Laboratory data

formula, source, unit cell
"VO2 (P4/ncc, VO2 (A_L))", measured, c = 7.666 Å
Al2CuMg (S), measured, "a = 4 Å, b = 9.23 Å, c = 7.14 Å"
Sc(HSeO3)3 (monoclinic), measured, "a = 11.13 Å, b = 9.506 Å, c = 7.598 Å"
"CrSi2 (P6222, hexagonal)", measured, "a = 4.422 Å, c = 6.351 Å"
"Sr2MgWO6 (I4/m, tetragonal perovskite, 298 K)", measured, a = 5.588 Å
Rb2U2O7, measured, "a = 24 Å, b = 13.86 Å, c = 20.57 Å"
"NH4I (Fm-3m, NaCl structure (modification I), 298 K)", measured, a = 7.244 Å
AgAsS2 (trechmannite), measured, "a = 13.98 Å, c = 9.12 Å"
Pb5S2I6 (monoclinic), measured, c = 14.552 Å
"MnAs (P63/mmc, NiAs type, 298 K)", measured, "a = 3.722 Å, c = 5.702 Å"
AlO(OH) (boehmite), measured, "a = 3.68 Å, b = 12.1 Å, c = 2.86 Å"
LiVPO4F (triclinic), measured, "a = 5.17 Å, b = 5.308 Å, c = 7.263 Å"
"HfRe2 (P63/mmc, C14)", measured, "a = 5.254 Å, c = 8.6 Å"
"CuBr (P63mc, β, wurtzite, 703 K)", measured, "a = 4.04 Å, c = 6.58 Å"
"Cr2Te3 (P-31c, trigonal Cr2S3 type, second of three samples)", measured, "a = 6.791 Å, c = 12.069 Å"
Fe8Si2O10(OH)8 (cronstedtite), measured, "a = 5.49 Å, b = 9.51 Å, c = 7.32 Å"